## NH4H2PO4 (tetragonal)
Measured results
piezoelectric coefficient d36: 49 pC/N

## NH4H2PO4 (298 K)
Measured results
piezoelectric coefficient d36: 52 pC/N

## Li2SO4(H2O)
Measured results
piezoelectric coefficient d36: -4.2 pC/N

## NiSO4(H2O)7
Measured results
piezoelectric coefficient d36: -3.2 pC/N